Reported measurements

| formula | unit cell, lab-measured |
|---|---|
| Tm2(OH)4SO4 (powder) | a = 13.85 Å, b = 3.59 Å, c = 6.19 Å |